Reported measurements

As measured, BeSe (zincblende, for Be-Se) is found to have a bond length of 2.2 Å.
As measured, Np (orthorhombic, for Np-Np, 298 K) is found to have a bond length of 2.6 Å.
As measured, As2O3 (Fd-3m, cubic, for As-O) is found to have a bond length of 1.8 Å.
Th(NO3)4(H2O)5 (to O(1) of one bidentate nitrate, for Th-O) was studied experimentally, and its bond length equals 2.554 Å.
K1.75Pt(CN)4(H2O)1.5 (P-1, longer of two intrachain distances, for Pt-Pt, 298 K) was studied experimentally, and its bond length equals 2.965 Å.
Dy2O3 (for Dy-O) was studied experimentally, and its bond length equals 2.29 Å.
CaTiSiO5 (sphene, mean of 6 bonds, for Ti-O) was studied experimentally, and its bond length equals 1.956 Å.
As measured, K3B3O6 (R-3c, K-O(2), two bonds, for K-O) is found to have a bond length of 2.775 Å.
Tl4CrI6 (Cccm, powder, β, shortest of three Cr-I distances, low temperature, for Cr-I) was studied experimentally, and its bond length equals 2.78 Å.
As measured, HoAs (Fm-3m, NaCl type (B1), for Ho-As) is found to have a bond length of 2.88 Å.
AgTlTe2 (film, AgTlTe2 type (tI8), for Tl-Te) was studied experimentally, and its bond length equals 3.39 Å.
V2O3 (R-3c, corundum, three longer V-O bonds, for V-O, 298 K) was studied experimentally, and its bond length equals 2.05 Å.